formula & method & density [g/cm³] \\
\hline
MgAl2O4 (spinel) & experiment & 3.582 \\
CsIO3 (monoclinic) & experiment & 4.85 \\
CdO (given as specific gravity) & experiment & 8.15 \\
LaOBr (P4/nmm, PbFCl type, X-ray density from lattice constants) & experiment & 6.11 \\